YbF3 (298 K) by measurement -> heat capacity 94.56 J/(mol K)
ZnSe (300 K) by measurement -> heat capacity 49 J/(mol K)
CuSe (α, 298 K) by measurement -> heat capacity 50.3 J/(mol K)
MnO (298 K) by measurement -> heat capacity 45.44 J/(mol K)
C (graphite, mean over 0 to 100 C, 273 to 373 K) by measurement -> heat capacity 10.1 J/(mol K)
Ni0.95Se (298.15 K) by measurement -> heat capacity 50.21 J/(mol K)
SnBr2 (298.15 K) by measurement -> heat capacity 78.97 J/(mol K)
P (mean over range, 273 to 324 K) by measurement -> heat capacity 23.7 J/(mol K)
SnO2 (P42/mnm, cassiterite, 298 K) by measurement -> heat capacity 53.219 J/(mol K)
Be2SiO4 (R-3, phenakite, 298 K) by measurement -> heat capacity 95.8 J/(mol K)
Th by measurement -> heat capacity 27.19 J/(mol K)
Na2CO3(H2O)7 (298 K) by measurement -> heat capacity 432.5 J/(mol K)
Li by measurement -> heat capacity 23.2 J/(mol K)
Fe (α, 298 K) by measurement -> heat capacity 24.8 J/(mol K)
CdI2 by measurement -> heat capacity 77.5 J/(mol K)
HgS (298 K) by measurement -> heat capacity 46.4 J/(mol K)
Sn (mean over 0 to 100 C, 273 to 373 K) by measurement -> heat capacity 27.6 J/(mol K)
Re (300 K) by measurement -> heat capacity 26.1 J/(mol K)
In (298 K) by measurement -> heat capacity 27.87 J/(mol K)
CaTiO3 (298 K) by measurement -> heat capacity 97.69 J/(mol K)
Fe (mean over range, 273 to 373 K) by measurement -> heat capacity 25.5 J/(mol K)
V (bcc, 293 K) by measurement -> heat capacity 24.9 J/(mol K)
N2O5 (solid, 298 K) by measurement -> heat capacity 143.19 J/(mol K)
Nd (298 K) by measurement -> heat capacity 27.44 J/(mol K)
C (Fd-3m, diamond, mean over 0-100 C, 273 to 373 K) by measurement -> heat capacity 6.25 J/(mol K)
Sn (polycrystal, 99.8% minimum purity) by measurement -> heat capacity 26.8 J/(mol K)
Mn (mean over temperature range, 293 to 373 K) by measurement -> heat capacity 27.84 J/(mol K)
Ca(VO3)2 (298 K) by measurement -> heat capacity 166.8 J/(mol K)
CaSO4(H2O)0.5 (hemihydrate, 298 K) by measurement -> heat capacity 119.7 J/(mol K)
TiO2 (298 K) by measurement -> heat capacity 55.48 J/(mol K)
AlN (ceramic, 300 K) by measurement -> heat capacity 31.6 J/(mol K)
Dy (hexagonal, 298 K) by measurement -> heat capacity 28.1 J/(mol K)